Values from experiment

- Cu0.735Ni0.265 (25 wt% Ni): density (measured) 8.94 g/cm³
- Pt0.761Ru0.239: density (measured) 19.06 g/cm³
- IrBiSe (pyrite-type derivative, ordered, 298 K): density (measured) 12.82 g/cm³
- Mg3Si2O5(OH)4 (chrysotile, natural fibre block, outgassed): density (measured) 2.55 g/cm³
- NaFe3(OH)6(SO4)2 (natrojarosite): density (measured) 3.11 g/cm³
- LiSr4(BO3)3 (Ia-3d, calculated from X-ray cell): density (measured) 4.243 g/cm³
- Sb2Te3 (R-3m, rhombohedral): density (measured) 6.5 g/cm³
- MgCO3 (R-3c, magnesite): density (measured) 3.037 g/cm³